Laboratory data

When Ce (3p3/2, for Ce) is measured, the core-level binding energy is 1187 eV.